Values from experiment

compound & method & density [g/cm³] \\
\hline
PuH3 (298 K) & experiment & 9.61 \\
NaCa3(UO2)F(SO4)(CO3)3(H2O)10 (schröckingerite) & experiment & 2.5 \\
Pt (cast-hammered, approximate) & experiment & 21.5 \\
Ag10Pb4(Sb17Bi9)S48 (oscarkempffite, orthorhombic, calculated from X-ray cell) & experiment & 5.8 \\
Ni2Si (θ, hexagonal, high-temperature) & experiment & 7.91 \\
NaAlSiO4 (carnegieite) & experiment & 2.51 \\
Cu2SiS3 (hexagonal, high-temperature modification, experimental density) & experiment & 3.81 \\
As (yellow arsenic) & experiment & 1.97 \\